Laboratory data

composition	hole mobility (experimental) [cm²/(V s)]
Cu1.75S (film, p-type, polycrystalline, thermally evaporated)	4.47
ZnTe (F-43m, zincblende, low carrier density, Hall, 300 K)	100
CuGaSe2 (1e+16 carriers per cm³, as-grown by iodine transport, Hall, 76 K)	140
GaAs (largest measured, nearly pure, 300 K)	400
CeFe4P12 (polycrystal, 1.4e+19 carriers per cm³, filled skutterudite, p-type, hot-pressed, 99% dense)	25
C (Fd-3m, diamond, 300 K)	1550
Si (Fd-3m, diamond, drift, 300 K)	450
SnS (film, orthorhombic, p-type, chemical bath deposited, carriers 1e16-1e17 per cm3, uncertainty 7)	11
Cu2O (p-type)	100
AlN (doped crystals, Hall)	14
Ge0.98Al0.02Te (R3m, polycrystal, 1.8e+21 carriers per cm³, rhombohedral, Hall, 300 K)	21.8
SiC (P63mc, 4H, 298 K)	115
CdTe (F-43m, zincblende, high-purity, 300 K)	100
GaAs (zincblende, 300 K)	420
ZnO (film, 4e+17 carriers per cm³, Ga-N co-doped p-type, polycrystalline sol-gel film, as-deposited, Hall)	3.1
CuGaSe2 (I-42d, p-type, resistivity 0.1 ohm cm, 300 K)	15
ZnP2 (β, monoclinic, 77 K)	1000
Ge (approximate, 298 K)	2000
FeSi2 (β, p-type, Cr- or Al-doped, maximum value, Hall, 67 K)	1200
InP (1e+16 carriers per cm³, p-type, acceptor-doped, 300 K)	95
ZnGeP2 (I-42d, 2.5e+14 carriers per cm³, chalcopyrite, Se-doped, p-type, Hall, 300 K)	0.5
CuGa0.98Ti0.02S2 (film, 3.8e+12 carriers per cm³, chalcopyrite, p-type, Hall)	40.41
LaCrO3 (polycrystal, p-type)	0.005
SnTe	1500
GaAs (film, 2.5e+13 carriers per cm³, p-type, undoped epitaxial layer, 293 K)	405
SnSe (polycrystal, 4.1e+17 carriers per cm³, undoped, ball-milled 50 h, sintered 1 h, Hall)	1.16
C (Fd-3m, film, diamond, B-doped CVD film, 6.4e16 cm-3 doping, Hall, 290 K)	1620
SiC (P63mc, 4H, acceptor doping 1e16 cm-3)	115
PbSe (3e+19 carriers per cm³, p-type, doped with 0.2 at% Na and 1.03 at% Cl, Hall, 300 K)	292
SnS (film, orthorhombic, p-type, 1.5e15-3.4e15 cm-3, chemical bath deposited)	55
GaAs (film, 2.3e+15 carriers per cm³, p-type, undoped epitaxial layer, 77 K)	4160
ZnO (P-doped p-type, highest reported, about 1 more common, 298 K)	39.3